compound	static permittivity (measured)
Ba2NaNb5O15 (along b)	247
BaGa0.6Fe11.4O19 (ceramic, M-type hexaferrite, 6.5% porous, sintered with 3 wt% Bi2O3)	15.27